Laboratory data

Experiments find that Ca2Si5N8 (monoclinic) has an optical gap of 4.44 eV.
Experiments find that ZnIn2Se4 (film, defect chalcopyrite, co-evaporated film, optical studies) has an optical gap of 2.0 eV.
Experiments find that Ta2O5 (amorphous, film, Tauc-Lorentz gap, sputtered at 10 W/cm2, 0.3 Pa, O2 0.07, spectroscopic ellipsometry) has an optical gap of 4.04 eV.
Experiment gives CuWO4 (film, indirect; spray-deposited, same before and after photocharging, Tauc plot) an optical gap of 2.25 eV.
Experiments find that GeSe (film, laser- or heat-treated Ge-Se or Sn-Se film, (αhν)^1/2 extrapolation, Tauc plot) has an optical gap of 1.45 eV.
Experiments find that GaN (film, hexagonal, absorption edge, unintentionally doped n-type, epitaxial on sapphire, optical transmission, 298 K) has an optical gap of 3.39 eV.
Experiment gives NiP2 (298 K) an optical gap of 0.73 eV.
Experiment gives Se (amorphous, Tauc gap, approximate) an optical gap of 2.0 eV.
Experiment gives PbZr0.52Ti0.48O3 (powder, perovskite, annealed at 550 °C, 2 °C/min; ZrO2 impurity; fit 3.26-3.70 eV, diffuse reflectance Tauc plot) an optical gap of 3.28 eV.
Experiments find that CdS (powder, hexagonal, diffuse reflectance Tauc plot) has an optical gap of 2.34 eV.
Experiments find that GaN (film, approximate, single-crystal layer in LED structure on SiC/Si(111), spectroscopic ellipsometry) has an optical gap of 3.4 eV.
Experiments find that H2Ta2O6 (powder, described as N-doped, UV-vis diffuse reflectance) has an optical gap of 4.7 eV.
Experiments find that TiO2 (powder, anatase, undoped reference powder, diffuse reflectance) has an optical gap of 3.12 eV.
Experiment gives TiO2 (weak threshold absorption; strong absorption starts about 1 eV higher, VUV spectroscopic ellipsometry) an optical gap of 3.2 eV.
Experiments find that Si0.891H0.109 (amorphous, film, a-Si:H, 10.9 at.% H, sputtered at 600 W, PPES) has an optical gap of 1.45 eV.
Experiments find that Sb2S3 (Pnma, orthorhombic, unpolarized light, steep section of edge, optical absorption edge, 298 K) has an optical gap of 1.63 eV.